Experimental results

By experiment, one obtains for Dy2O3 a formation enthalpy of -1863.6 kJ/mol.
By experiment, one obtains for KI (Fm-3m, B1, 298 K) a formation enthalpy of -327.9 kJ/mol.
Measurements on TiO (298 K) yield a formation enthalpy of -518.4 kJ/mol.
By experiment, one obtains for Bi2S3 (298 K) a formation enthalpy of -149 kJ/mol.
By experiment, one obtains for Co(NH3)4(NO2)2I (cis isomer, 298 K) a formation enthalpy of -745.6 kJ/mol.
By experiment, one obtains for SmCl3(H2O)6 (P2/c, 298 K) a formation enthalpy of -2870 kJ/mol.
By experiment, one obtains for As2S3 (orpiment, 298 K) a formation enthalpy of -88.7 kJ/mol.
By experiment, one obtains for NiF2 (tetragonal, 298 K) a formation enthalpy of -657 kJ/mol.
Measurements on As2O3 (octahedral) yield a formation enthalpy of -657.4 kJ/mol.
Measurements on Ni0.9Al0.1 (solid alloy from solid Ni and Al, 298 K) yield a formation enthalpy of -15.27 kJ/mol.
Measurements on BaCO3 (298 K) yield a formation enthalpy of -1202 kJ/mol.
By experiment, one obtains for In2Se3 (α, 298.15 K) a formation enthalpy of -318 kJ/mol.
By experiment, one obtains for BaZrO3 (298 K) a formation enthalpy of -1779.5 kJ/mol.
Measurements on Co2P (298 K) yield a formation enthalpy of -188 kJ/mol.
By experiment, one obtains for TiBr2 (298 K) a formation enthalpy of -397.5 kJ/mol.
By experiment, one obtains for SrSO4 (celestite, 298 K) a formation enthalpy of -1459 kJ/mol.
By experiment, one obtains for Bi2S3 (orthorhombic, 298 K) a formation enthalpy of -143.1 kJ/mol.
By experiment, one obtains for FeBr2 (298 K) a formation enthalpy of -249.8 kJ/mol.
Measurements on PbO (β, orthorhombic) yield a formation enthalpy of -217 kJ/mol.
By experiment, one obtains for NH2NO2 (solid, 298 K) a formation enthalpy of -89.5 kJ/mol.
By experiment, one obtains for MoCl5 (298 K) a formation enthalpy of -526.9 kJ/mol.
By experiment, one obtains for UO2SO3 (298.15 K) a formation enthalpy of -1661 kJ/mol.
Measurements on Hg2Cl2 yield a formation enthalpy of -272.8 kJ/mol.
By experiment, one obtains for CaTiO3 (perovskite, 298 K) a formation enthalpy of -1660.8 kJ/mol.